As measured, OsSe2 (cubic, 298 K) is found to have a formation enthalpy of -120 kJ/mol.
BaSO4 (barite, 298 K) was studied experimentally, and its formation enthalpy equals -1470 kJ/mol.